Values from experiment

- PbMoO4 (I41/a, along c): thermal conductivity (experimental) 1.5 W/(m K)
- Si3N4 (ceramic, post-sintered reaction-bonded 1900 °C 12 h, Y2O3 + MgO additives, 298 K): thermal conductivity (experimental) 117 W/(m K)
- In2Se3 (β, 5 nm thick layer, in the basal plane): thermal conductivity (experimental) 4 W/(m K)
- C (Fd-3m, diamond, CVD-grown wafer, 118 K): thermal conductivity (experimental) 5300 W/(m K)